Values from experiment

Researchers measured ErFeO3 (orthorhombic perovskite, for Er) and found that its ordered moment is 5.8 μB.

Researchers measured SrLaCrO4 (I4/mmm, K2NiF4 type, for Cr, in the basal plane) and found that its ordered moment is 2 μB.

When La2CuO4 (approximate, maximum value, depends on oxygen content, for Cu) is measured, the ordered moment is 0.6 μB.

When Dy (P63/mmc, hcp, approximate, for Dy) is measured, the ordered moment is 10 μB.

Researchers measured Cr (for Cr) and found that its ordered moment is 0.4 μB.

When Er (P63/mmc, hcp, axial component of conical structure, below 20 K, for Er, along c) is measured, the ordered moment is 7.9 μB.

Researchers measured Sr2YRuO6 (ordered perovskite, bulk, Type I antiferromagnetic, for Ru) and found that its ordered moment is 1.9 μB.

Researchers measured Cr (bulk, spin density wave amplitude, approximate, for Cr) and found that its ordered moment is 0.6 μB.